Laboratory data

## MoS2 (effective value at T near half the Debye temperature, calorimetric)
Measured results
Debye temperature: 290 K

## Ge (calorimetric, 150 K)
Measured results
Debye temperature: 377 K

## MnO (Fm-3m, rocksalt, elastic, 298 K)
Measured results
Debye temperature: 525.7 K

## Co (calorimetric)
Measured results
Debye temperature: 410 K

## Ne (solid, measured at about half the Debye temperature)
Measured results
Debye temperature: 60 K

## Tl4PbTe3 (polycrystal, hot-pressed)
Measured results
Debye temperature: 120 K

## RbI (Fm-3m, NaCl structure, from elastic constants, zero pressure, elastic)
Measured results
Debye temperature: 100.8 K

## Sn (Fd-3m, gray, calorimetric)
Measured results
Debye temperature: 260 K

## Th (calorimetric, 293 K)
Measured results
Debye temperature: 140 K

## As (fitted where Cv is about half the Dulong-Petit value, calorimetric)
Measured results
Debye temperature: 285 K

## Si (Fd-3m, diamond, low-temperature limit, calorimetric)
Measured results
Debye temperature: 645 K

## LiF (low-temperature limit T to 0, from elastic data, elastic)
Measured results
Debye temperature: 734 K

## GaAs (zincblende, 300 K)
Measured results
Debye temperature: 344 K

## Sn (tetragonal)
Measured results
Debye temperature: 195 K

## W (limit T to 0 K, calorimetric)
Measured results
Debye temperature: 383 K

## C (diamond, approximate value)
Measured results
Debye temperature: 2000 K

## KBr (elastic)
Measured results
Debye temperature: 172.8 K

## Zn (low-temperature limit, normal state, calorimetric)
Measured results
Debye temperature: 308 K

## Al2O3
Measured results
Debye temperature: 920 K

## InSb (273 K)
Measured results
Debye temperature: 161 K

## Hf (measured at about half the Debye temperature)
Measured results
Debye temperature: 195 K

## W (bcc, approximate)
Measured results
Debye temperature: 390 K

## Ag (from general Cv-T curve, calorimetric)
Measured results
Debye temperature: 213 K

## CaMg(CO3)2 (Hill average from single-crystal elastic constants, elastic, 298 K)
Measured results
Debye temperature: 602.5 K

## Mg (low temperature limit)
Measured results
Debye temperature: 400 K

## Ca (low-temperature limit, T to 0 K, calorimetric)
Measured results
Debye temperature: 234 K

## Be
Measured results
Debye temperature: 1050 K

## C (diamond, fit to whole heat capacity curve, calorimetric)
Measured results
Debye temperature: 1860 K

## Rb (low-temperature limit where available, calorimetric)
Measured results
Debye temperature: 55 K

## EuF3 (from temperature dependence of Mössbauer spectral area, 10 to 295 K)
Measured results
Debye temperature: 283 K

## Xe (solid, calorimetric)
Measured results
Debye temperature: 64 K

## Sc (hexagonal, determined at low temperature)
Measured results
Debye temperature: 359 K